Measured properties

Measurements on ZnO (P63mc, zincite) yield a shear modulus of 44 GPa.
By experiment, one obtains for ThO2 (298 K) a shear modulus of 97 GPa.
By experiment, one obtains for Al (298 K) a shear modulus of 26 GPa.
By experiment, one obtains for Al (fcc) a shear modulus of 26 GPa.
By experiment, one obtains for In (I4/mmm, body-centered tetragonal) a shear modulus of 5.2 GPa.
By experiment, one obtains for Th (low reliability, 298 K) a shear modulus of 28 GPa.
By experiment, one obtains for MgO (periclase, isotropic average from single-crystal constants, 298 K) a shear modulus of 130 GPa.
By experiment, one obtains for Ta (average of experimental values, 298 K) a shear modulus of 68 GPa.
By experiment, one obtains for MgSiO3 (majorite, 298 K) a shear modulus of 90 GPa.
By experiment, one obtains for Ni (averaged experimental value referred to 0 K, 0 K) a shear modulus of 84 GPa.
By experiment, one obtains for Ho (hcp) a shear modulus of 26 GPa.
By experiment, one obtains for Co (P63/mmc, hcp (A3)) a shear modulus of 80 GPa.